## TiO2 (P42/mnm, rutile)
Experimental results
bulk modulus: 206 GPa